Measured properties

According to lab measurements, Mg (polycrystal, extruded, melt deposited, >99.9% purity, 0.05% porosity) has a linear thermal expansion coefficient of 29 10⁻⁶/K.

According to lab measurements, Al2O3 (R-3c, corundum, along c) has a linear thermal expansion coefficient of 5.3 10⁻⁶/K.

In the laboratory, CaCO3 (R-3c, calcite, below 100 °C, in the basal plane) shows a linear thermal expansion coefficient of -5 10⁻⁶/K.

According to lab measurements, Au (1073 K) has a linear thermal expansion coefficient of 19 10⁻⁶/K.

In the laboratory, SrTiO3 (303 to 773 K) shows a linear thermal expansion coefficient of 10 10⁻⁶/K.

In the laboratory, Al2O3 (ceramic, 99% alumina, sintered, not fully dense, 73 to 298 K) shows a linear thermal expansion coefficient of 3.4 10⁻⁶/K.

According to lab measurements, SiC has a linear thermal expansion coefficient of 4.5 10⁻⁶/K.

According to lab measurements, Sr2MnMoO6 (perovskite, oxygen-deficient, in 5% H2-N2, 873 to 1203 K) has a linear thermal expansion coefficient of 13 10⁻⁶/K.

In the laboratory, TiC (Fm-3m, NaCl type) shows a linear thermal expansion coefficient of 7.6 10⁻⁶/K.

According to lab measurements, ZrB2 (ceramic, hot-pressed, bulk density 5.80 g/cm3) has a linear thermal expansion coefficient of 6.3 10⁻⁶/K.

In the laboratory, Pu (I4/mmm, δ', mean over phase range, on cooling) shows a linear thermal expansion coefficient of -58 10⁻⁶/K.

According to lab measurements, GaN (along a) has a linear thermal expansion coefficient of 5.1 10⁻⁶/K.

According to lab measurements, WSi2 (693 to 1343 K) has a linear thermal expansion coefficient of 7.9 10⁻⁶/K.

In the laboratory, Ca5(PO4)3F (P63/m, apatite, along [10-10]) shows a linear thermal expansion coefficient of 9.4 10⁻⁶/K.

In the laboratory, Ru (hexagonal, in the basal plane, 298 K) shows a linear thermal expansion coefficient of 5.8 10⁻⁶/K.

According to lab measurements, SiC (ceramic, alpha, sintered, 973 to 1773 K) has a linear thermal expansion coefficient of 6.1 10⁻⁶/K.

According to lab measurements, Pr2NiO4 (I4/mmm, Ruddlesden-Popper, tetragonal, oxygen-excess, 673 to 1273 K) has a linear thermal expansion coefficient of 13 10⁻⁶/K.

According to lab measurements, RbCl (Fm-3m, NaCl type) has a linear thermal expansion coefficient of 36 10⁻⁶/K.

In the laboratory, MgTi2O5 (orthorhombic, along c, 293 to 1293 K) shows a linear thermal expansion coefficient of 16 10⁻⁶/K.